| composition | density [g/cm³], experimental |
|---|---|
| NH4N(NO2)2 (solid) | 1.8 |
| Li2Ba6CdSn4S16 (cubic) | 4.1 |
| Fe(OH)3 | 3.4 |
| As (grey metallic form) | 5.7 |